Measured properties

C (graphite, in the basal plane, 293 K) | measured | Young's modulus 1000 GPa
U (polycrystal, alpha, 297 K) | measured | Young's modulus 193 GPa
BeO (ceramic, 0-5% porosity, 294 K) | measured | Young's modulus 310 GPa
Al2O3 (ceramic, 99% alumina ceramic, density 3.83 g/cm3, 300 K) | measured | Young's modulus 372 GPa
ZrO2 | measured | Young's modulus 185 GPa
Si3N4 (ceramic, bearing-ball grade) | measured | Young's modulus 315 GPa
ZrB2 (common value for TiB2, ZrB2 and HfB2, 298 K) | measured | Young's modulus 500 GPa
Pd | measured | Young's modulus 120 GPa
Co (P63/mmc, polycrystal, hcp) | measured | Young's modulus 215 GPa
ThO2 (ceramic, extrapolated to zero porosity from porous sintered samples) | measured | Young's modulus 261 GPa
NaAl11O17 (ceramic, beta alumina, nominal composition) | measured | Young's modulus 210 GPa
BeO (ceramic, packaging substrate material) | measured | Young's modulus 345 GPa
Cu6Sn5 (η) | measured | Young's modulus 117 GPa
Ti (commercially pure, grade 2, 298 K) | measured | Young's modulus 102 GPa
Si3N4 (amorphous, film, thin film, varies with deposition process) | measured | Young's modulus 146 GPa
Mg (P63/mmc, hcp, 298 K) | measured | Young's modulus 46 GPa